Experimental results

## Ar (Fm-3m, fcc, 82 K)
Lab-measured results
elastic constant C44: 1.2 GPa

## Li2B4O7 (298 K)
Lab-measured results
elastic constant C44: 58 GPa

## FeSiO3 (ferrosilite, 298 K)
Lab-measured results
elastic constant C44: 59 GPa

## Al (fcc)
Lab-measured results
elastic constant C44: 28 GPa

## Mo
Lab-measured results
elastic constant C44: 108 GPa

## Si0.49Ge0.51 (300 K)
Lab-measured results
elastic constant C44: 67 GPa

## Si (cubic, 298 K)
Lab-measured results
elastic constant C44: 80 GPa

## Te (trigonal, 298 K)
Lab-measured results
elastic constant C44: 31 GPa

## TmZn (300 K)
Lab-measured results
elastic constant C44: 52 GPa

## GaAs (293 K)
Lab-measured results
elastic constant C44: 59 GPa

## SiO2 (β quartz, 873 K)
Lab-measured results
elastic constant C44: 36 GPa

## Fe3Al2(SiO4)3 (almandine garnet, natural garnet, 293 K)
Lab-measured results
elastic constant C44: 94 GPa

## H2O (hexagonal ice, 270 K)
Lab-measured results
elastic constant C44: 3 GPa

## RbBr (220 K)
Lab-measured results
elastic constant C44: 3.9 GPa

## Fe2SiO4 (550 K)
Lab-measured results
elastic constant C44: 31 GPa

## AgI (α (bcc), 613 K)
Lab-measured results
elastic constant C44: 6.3 GPa